Values from experiment

[measured] Na2Fe(NO)(CN)5(H2O)2 (N 1s, CN group, for N): core-level binding energy = 398.7 eV
[measured] CuS (covellite, Cu 2p, main peak assigned to Cu(II)-S, unleached ore mineral, for Cu): core-level binding energy = 932.2 eV
[measured] In2O3 (O 1s, for O): core-level binding energy = 530.1 eV
[measured] LaBa0.5Sr0.5Co2O5 (A-site ordered double perovskite, tetragonal, O 1s, lattice oxygen, for O): core-level binding energy = 528.8 eV
[measured] Cd(OH)2 (film, 1s, for O, 300 K): core-level binding energy = 531.3 eV
[measured] Tl2CaBa2Cu2O8 (ceramic, 3d5/2, C1s at 285.0 eV, sample about 80% this phase, for Ba): core-level binding energy = 779.5 eV
[measured] ZnCu0.2Ni0.5Mn1.3O4 (Fd-3m, ceramic, spinel, 2p3/2, Cu2+ on B site, main peak, for Cu): core-level binding energy = 933.6 eV
[measured] Cu23.2Zn13Sn12.7Se15S36.1 (powder, 2p3/2, argon-ion etched surface, for Cu): core-level binding energy = 932.4 eV
[measured] LiNi0.77Co0.1Mn0.1Cr0.03O2 (2p3/2, fitted Mn3+ component, C 1s = 284.6 eV, for Mn): core-level binding energy = 640.8 eV
[measured] Ni2O3 (2p3/2, for Ni): core-level binding energy = 856 eV
[measured] Cr (L2 (2p1/2), relative to Fermi level, for Cr): core-level binding energy = 582.7 eV
[measured] In2O3 (3d5/2, for In): core-level binding energy = 445 eV